- Mg7Si8O22(OH)2 (Pnma, anthophyllite, 298 K): standard entropy (lab-measured) 537 J/(mol K)